## BaCo2Fe16O27 (W-type hexagonal ferrite)
Experimental results
density: 5.31 g/cm³

## RhSi (Pnma, MnP type)
Experimental results
density: 8.071 g/cm³